Values from experiment

| formula | bond length [Å], experimental |
|---|---|
| SrCO3 (Pnma, strontianite (aragonite type), average C-O distance in carbonate group, for C-O) | 1.295 |